ScAlZn5O8 (R-3m, (1,5)-type) by measurement -> unit cell a = 3.245 Å, c = 56.46 Å
Bi2Sr2CaCu2O8 (film, Bi-2212) by measurement -> unit cell c = 30.98 Å
NdMg2H7 (P41212, powder) by measurement -> unit cell a = 6.292 Å, c = 9.422 Å
Mn0.5Zn0.5V2O4 (Fd-3m, spinel) by measurement -> unit cell a = 8.46 Å
PbMo6Se6 (M2Mo6X6 type, hexagonal, Pb content approximately 1) by measurement -> unit cell a = 8.52 Å, c = 4.49 Å
CuBGeS4 (tetragonal) by measurement -> unit cell a = 5.343 Å, c = 5.217 Å
PbGeS3 (monoclinic) by measurement -> unit cell b = 10.45 Å
FeS2 (marcasite) by measurement -> unit cell a = 4.443 Å, b = 5.423 Å, c = 3.388 Å
Fe2.67O4 (powder, maghemite) by measurement -> unit cell a = 8.336 Å, c = 25.02 Å
Ti6S (hexagonal) by measurement -> unit cell a = 2.966 Å
PrOCl (P4/nmm, PbFCl type) by measurement -> unit cell a = 4.04 Å, c = 6.79 Å
Sr(Sr0.5Ta0.5)O2.75 (Fm-3m, (NH4)3FeF6 structure (ordered perovskite)) by measurement -> unit cell a = 8.34 Å
(NH4)2CdNi(NO2)6 (J2_1 or related) by measurement -> unit cell a = 10.41 Å
Ca3B2N4 (α, orthorhombic) by measurement -> unit cell c = 20.916 Å
Ag3Pb6Sb11S24 (ramdohrite, monoclinic, alternative axis setting) by measurement -> unit cell a = 19.24 Å, b = 13.08 Å, c = 8.73 Å
Cr5B3 (tetragonal) by measurement -> unit cell a = 5.46 Å
Cu2S (hi-digenite (I), cubic, 738 K) by measurement -> unit cell a = 5.725 Å
PdCu (Fm-3m, A1) by measurement -> unit cell a = 3.766 Å
Na3AlP2 (orthorhombic, alternative axis setting) by measurement -> unit cell a = 6.773 Å, b = 13.194 Å, c = 6.077 Å
Ag0.6NbS2 (P63/mmc) by measurement -> unit cell a = 3.354 Å, c = 14.431 Å
ZnIn2S4 (polytype VIc) by measurement -> unit cell a = 3.85 Å, c = 74.04 Å
Ba8.01Ga15.83Zn0.019Sn30.15 (I-43m, type-VIII clathrate, 300 K) by measurement -> unit cell a = 11.596 Å
HgSe (cF8) by measurement -> unit cell a = 6.08 Å
CdY2S4 (Fd-3m, spinel) by measurement -> unit cell a = 11.216 Å